Lithium gallium telluride (LiGaTe₂) has a 2.31 eV bandgap.

$E_g$(Cu₂ZnSiTe₄) = 1.47 eV.